Measured properties

| composition | density [g/cm³], lab-measured |
|---|---|
| Cu0.53Ni0.47 (thermocouple alloy, 45 wt% Ni) | 8.85 |